By experiment, one obtains for CeO2 (cubic, given as relative density, 296 K) a density of 7.13 g/cm³.

Measurements on Cu5FeS4 (bornite, specific gravity of mineral) yield a density of 5.07 g/cm³.

Measurements on CsPbPSe4 (orthorhombic, calculated from X-ray cell) yield a density of 5.226 g/cm³.

Measurements on Fe3Al (D03) yield a density of 6.7 g/cm³.

By experiment, one obtains for Na2CaMg5Si8O22(OH)2 (C2/m, richterite) a density of 3 g/cm³.

Measurements on Y1.34Gd0.6Eu0.06O3 (ceramic, cubic) yield a density of 5.92 g/cm³.

By experiment, one obtains for ScVSe2O8 (P21/c, β, calculated from X-ray cell) a density of 3.647 g/cm³.

By experiment, one obtains for Mn3Al2(SiO4)3 (Ia-3d, spessartine, natural gem material) a density of 4.15 g/cm³.

By experiment, one obtains for Ag7PbP3S12 (monoclinic, 298 K) a density of 4.865 g/cm³.

Measurements on Na2Ca2(CO3)3 (Amm2, shortite) yield a density of 2.6 g/cm³.

Measurements on BaCa(CO3)2 (barytocalcite) yield a density of 3.71 g/cm³.

Measurements on K2Mg(SO4)2(H2O)4 (C2/m, leonite) yield a density of 2.201 g/cm³.